Measured properties

CuAl6(PO4)4(OH)8(H2O)4 (at 589 nm, turquoise, anisotropic crystal) | experimental | refractive index 1.62
GaSb (F-43m, at 1708 nm, zincblende) | experimental | refractive index 3.82
Na3SrPO4CO3 (at 589 nm, least principal value) | experimental | refractive index 1.52
HAl(UO2)4(PO4)4(H2O)40 (P42/n, at 589 nm, uranospathite, middle principal value) | experimental | refractive index 1.511
K2ZrF6 (at 589 nm, monoclinic) | experimental | refractive index 1.455
Cs2PdCl4 (middle principal value) | experimental | refractive index 1.716
TeO2 (at 633 nm, in the basal plane, 298 K) | experimental | refractive index 2.27
C (at 10000 nm, diamond) | experimental | refractive index 2.4
NaCl (at 26600 nm) | experimental | refractive index 1.203
Al2O3 (R-3c, at 589 nm, corundum, average over directions) | experimental | refractive index 1.76
Fe2O3 (R-3c, at 589 nm, hematite, greatest principal value) | experimental | refractive index 3.15
BiAsO4 (P21/c, at 589 nm, rooseveltite) | experimental | refractive index 2.2